Ni0.5Zn0.5Fe2O4 | measured | Curie temperature 260 °C
MgFe2O4 (spinel) | measured | Curie temperature 325 °C
Co0.168Pd0.832 (annealed) | measured | Curie temperature 189 °C
FePt (P4/mmm, L1_0, approximate) | measured | Curie temperature 480 °C
Mn3Ge2 | measured | Curie temperature 10 °C
(MgO)0.356(MnO)0.341(Fe2O3)0.303 (ceramic, sintered at 1300 C, furnace cooled) | measured | Curie temperature 225 °C
La0.67Ca0.26Sr0.07MnO3 (ceramic, orthorhombic perovskite) | measured | Curie temperature 20 °C
Ni0.945V0.055 | measured | Curie temperature 67 °C